Values from experiment

| compound | unit cell, measured |
|---|---|
| Mg9Si4O16F2 (clinohumite, 298 K) | a = 13.68 Å, b = 4.75 Å, c = 10.27 Å |
| NaAl(PO4)F (lacroixite, monoclinic) | b = 8.181 Å |
| Fe2O3 (maghemite (γ), defective inverse spinel) | a = 8.337 Å |
| Co3V2O8 (orthorhombic) | a = 8.31 Å, b = 6.03 Å, c = 11.48 Å |
| SrF2 (298 K) | a = 5.795 Å |
| Mn (α, body-centered cubic) | a = 8.912 Å |
| PuF6 | a = 9.95 Å, b = 9.02 Å |
| N2H5Cl (solid, orthorhombic) | a = 12.49 Å, b = 21.85 Å, c = 4.41 Å |